Measured properties

Experiment gives Au a heat of fusion of 13 kJ/mol. Experiment gives V2O5 a heat of fusion of 64 kJ/mol. Experiments find that LiOH has a heat of fusion of 22 kJ/mol. Experiments find that NO (solid) has a heat of fusion of 2.3 kJ/mol. Experiments find that K2CrO4 (hexagonal) has a heat of fusion of 32 kJ/mol. Experiments find that Er (hexagonal) has a heat of fusion of 20 kJ/mol. Experiments find that Ag has a heat of fusion of 11 kJ/mol. Experiments find that MoO3 has a heat of fusion of 48 kJ/mol.